{"formula": "Cd(NO3)2(H2O)4 (Cd to water oxygen, shorter pair of bonds, for Cd-O)", "source": "experimental", "bond length [Å]": 2.26}
{"formula": "UO2F2 (R-3m, uranyl double bond, for U-O)", "source": "experimental", "bond length [Å]": 1.74}
{"formula": "ZrAl (Cmcm, for Al-Al)", "source": "experimental", "bond length [Å]": 2.62}
{"formula": "TbB4 (P4/mbm, UB4 type, B(1)-B(3), within octahedron, for B-B)", "source": "experimental", "bond length [Å]": 1.76}
{"formula": "LiVO2 (for V-O)", "source": "experimental", "bond length [Å]": 1.95}
{"formula": "Eu2SiO4 (P21/c, α, monoclinic P21/c, average over 10-coordinate Eu2 site, for Eu-O)", "source": "experimental", "bond length [Å]": 2.86}
{"formula": "Nd(PO3)3 (C2221, average, 8-coordinate Nd, for Nd-O)", "source": "experimental", "bond length [Å]": 2.43}
{"formula": "LiBr (Fm-3m, rock-salt, for Li-Br, 298 K)", "source": "experimental", "bond length [Å]": 2.75}
{"formula": "Na2ZnCl4(H2O)3 (P31m, for Zn-Cl)", "source": "experimental", "bond length [Å]": 2.26}
{"formula": "Fe3O4 (magnetite, octahedral B site, mean of six distances, for Fe-O)", "source": "experimental", "bond length [Å]": 2.059}
{"formula": "Li3N (P6/mmm, α, Li(1) site, along c, for Li-N)", "source": "experimental", "bond length [Å]": 1.94}
{"formula": "CrF2 (rutile type, the four equal bonds of the octahedron, for Cr-F)", "source": "experimental", "bond length [Å]": 2.01}
{"formula": "CaS (Fm-3m, NaCl type (B1), for Ca-S)", "source": "experimental", "bond length [Å]": 2.842}
{"formula": "NH4Cl (Pm-3m, CsCl type, ammonium ion centre to halide, for N-Cl)", "source": "experimental", "bond length [Å]": 3.35}
{"formula": "FeS2 (Pa-3, pyrite, for S-S)", "source": "experimental", "bond length [Å]": 2.171}
{"formula": "V4O7 (Magnéli, triclinic metallic phase, V2-V4 sites, metallic phase, for V-V, 298 K)", "source": "experimental", "bond length [Å]": 2.93}